Values from experiment

| composition | Vickers hardness [kgf/mm²], experimental |
|---|---|
| Mo0.9751Ir0.0249 (411 K) | 339 |
| Cu (polycrystal, pure copper made by powder metallurgy) | 54 |
| Ru (polycrystal, as cast) | 390 |
| Nb (annealed) | 90 |
| Cu9Al4 (γ) | 549 |
| SiC (amorphous, film, 900 nm film, ion-beam-assisted deposition) | 1700 |
| Ni4Mo (polycrystal, long-range ordered, microhardness, fully ordered, slowly cooled at 1 C/min) | 494 |
| Nb2C (load 0.05 kgf) | 2120 |
| Ag1.1Hg0.9 (P63/mmc, schachnerite, 100 g load) | 148 |
| Ta (polycrystal, high-voltage e-beam melted ingot; 40 ppm O, 2.8 ppm H) | 61 |
| B4C (HV 1 (1 kgf load)) | 3500 |
| B (R-3m, β-rhombohedral, 100 g load, approximate, 1173 K) | 400 |